Experimental results

Task: give the experimental result for MgO(Al2O3)3.5 (spinel, 298 K).
Answer: elastic constant C44 156 GPa

Q: What elastic constant C44 has been measured for KCl (sylvite, 298 K)?
A: 6.3 GPa.

Q: What elastic constant C44 has been measured for CuGe2P3 (F-43m, E1, F-43m, 291 K)?
A: 66.6 GPa.

Task: give the experimental result for CaF2 (fluorspar, 298 K).
Answer: elastic constant C44 36.1 GPa

Q: What elastic constant C44 has been measured for Ag0.987Cd0.013?
A: 46.1 GPa.

Task: give the experimental result for MnO (300 K).
Answer: elastic constant C44 78.1 GPa

Task: give the experimental result for BN (P63/mmc, hexagonal).
Answer: elastic constant C44 6.2 GPa

Task: give the experimental result for SiO2 (α-quartz, constant electric field, adiabatic, 300 K).
Answer: elastic constant C44 58.17 GPa

Task: give the experimental result for Y3Al5O12 (garnet, 298 K).
Answer: elastic constant C44 115 GPa

Task: give the experimental result for Pb (adiabatic, 298 K).
Answer: elastic constant C44 14.9 GPa

Q: What elastic constant C44 has been measured for Hf (hexagonal, adiabatic, 298 K)?
A: 55.7 GPa.

Q: What elastic constant C44 has been measured for Li2B4O7 (tetragonal)?
A: 57.3 GPa.

Q: What elastic constant C44 has been measured for NbO2 (293 K)?
A: 94 GPa.

Task: give the experimental result for Ag (Fm-3m, fcc).
Answer: elastic constant C44 45 GPa

Q: What elastic constant C44 has been measured for MnO (manganosite, 298 K)?
A: 78.1 GPa.

Task: give the experimental result for CaF2 (Fm-3m, fluorite).
Answer: elastic constant C44 33.7 GPa